Experiment gives Zr (Im-3m, bcc, 1600 K) a thermal conductivity of 33 W/(m K).
Experiments find that ZnO (approximate value, 1073 K) has a thermal conductivity of 5.3 W/(m K).
Experiment gives Rb (bcc, 298 K) a thermal conductivity of 58 W/(m K).
Experiments find that Cu (273 to 373 K) has a thermal conductivity of 381 W/(m K).
Experiment gives Y3Al5O12 (102 K) a thermal conductivity of 46.1 W/(m K).
Experiments find that Be (240 K) has a thermal conductivity of 255.5 W/(m K).
Experiments find that TiB2 (298 K) has a thermal conductivity of 87.74 W/(m K).
Experiments find that (Ti0.2Zr0.2Nb0.2Hf0.2Ta0.2)C (Fm-3m, ceramic, rock salt, spark plasma sintered, equimolar cations) has a thermal conductivity of 6.4 W/(m K).
Experiments find that BN (ceramic, hexagonal, hot-pressed, perpendicular to pressing direction, 973 K) has a thermal conductivity of 27.2 W/(m K).
Experiment gives Er (polycrystal, 600 K) a thermal conductivity of 14 W/(m K).
Experiments find that SiO2 (amorphous, 100 K) has a thermal conductivity of 0.69 W/(m K).
Experiment gives Mg (173 K) a thermal conductivity of 161.7 W/(m K).